By experiment, one obtains for Mg3(PO4)2 (farringtonite) a monoclinic angle β of 94.08 °.

Measurements on CuO (monoclinic) yield a monoclinic angle β of 99.4 °.

Measurements on NaLa(SeO3)2 yield a monoclinic angle β of 101.51 °.

By experiment, one obtains for MnEr4S7 (monoclinic, Y5S7 type) a monoclinic angle β of 105.31 °.

Measurements on (As3Se4)(SbF6) yield a monoclinic angle β of 92.65 °.

By experiment, one obtains for BiUO4(OH) (monoclinic) a monoclinic angle β of 93 °.

Measurements on K2LiBO3 yield a monoclinic angle β of 102.57 °.

By experiment, one obtains for Pb2P2Se6 (monoclinic) a monoclinic angle β of 124.35 °.

By experiment, one obtains for FeAsS (arsenopyrite) a monoclinic angle β of 112.2 °.

By experiment, one obtains for KFe(SO4)2(H2O) (krausite) a monoclinic angle β of 102.75 °.

By experiment, one obtains for Pt2Te3 (Pt2Te3 type, monoclinic) a monoclinic angle β of 97.75 °.

Measurements on CuTe2Br (monoclinic) yield a monoclinic angle β of 135.1 °.

By experiment, one obtains for BaFe2TiSi2O9 (bafertisite) a monoclinic angle β of 94 °.

By experiment, one obtains for Al4B2O9 (powder, mullite-type, monoclinic C2/m, 1323 K) a monoclinic angle β of 90.781 °.

By experiment, one obtains for Li3TaO4 (α (high-temperature)) a monoclinic angle β of 103.53 °.

By experiment, one obtains for FeAsS (monoclinic) a monoclinic angle β of 90 °.

Measurements on K0.3Na0.7NbO3 (monoclinic perovskite, 273 K) yield a monoclinic angle β of 89.91 °.

By experiment, one obtains for Co2Al9 (D8d) a monoclinic angle β of 142.4 °.

By experiment, one obtains for Cs6InAs3 (monoclinic) a monoclinic angle β of 101.3 °.

By experiment, one obtains for LiAlSi2O6 (clinopyroxene) a monoclinic angle β of 110.1 °.

Measurements on Na3AlF6 (cryolite, monoclinic) yield a monoclinic angle β of 90.2 °.

By experiment, one obtains for UO2CrO4(H2O)5.5 a monoclinic angle β of 94.2 °.

Measurements on SiCl4 (phase II, 163 K) yield a monoclinic angle β of 102.91 °.

Measurements on ThC2 (α, monoclinic) yield a monoclinic angle β of 103 °.